Reported measurements

When Fe (specific gravity relative to water at 4 C) is measured, the density is 7.87 g/cm³. Researchers measured KAlSi3O8 (P-1, microcline, calculated from X-ray cell) and found that its density is 2.56 g/cm³. Researchers measured AgSbS2 (miargyrite) and found that its density is 5.19 g/cm³. Researchers measured Ca3Si2O7 (kilchoanite, specific gravity) and found that its density is 2.99 g/cm³. Researchers measured Al2SiO5 (P-1, kyanite, approximate) and found that its density is 3.5 g/cm³. Researchers measured W (initial density of shock samples) and found that its density is 19.224 g/cm³. Researchers measured Ag0.82La3SnS7 (hexagonal, 533 K) and found that its density is 4.966 g/cm³. When Cd (298 K) is measured, the density is 8.694 g/cm³. When Cd0.8Zn0.2Te (300 K) is measured, the density is 5.81 g/cm³. Researchers measured SrCO3 (strontianite, mineral specific gravity) and found that its density is 3.7 g/cm³. When Ru2Ge3 (Pbcn, orthorhombic Ru2Ge3 type, X-ray density) is measured, the density is 9.23 g/cm³. When Al2O3 (α, commercial fibre) is measured, the density is 3.9 g/cm³. Researchers measured MoC (hexagonal) and found that its density is 8.88 g/cm³. Researchers measured UGe3 (Pm-3m, Cu3Au type) and found that its density is 10.245 g/cm³. Researchers measured Ag3AuSe2 (fischesserite, calculated from X-ray cell) and found that its density is 9.05 g/cm³. Researchers measured Cs2KMoF6 (Fm-3m, powder, elpasolite) and found that its density is 4.32 g/cm³.